Some typical values of the bandgap are 1.4 eV for OsSi2 and 0 eV for ThOs3B2.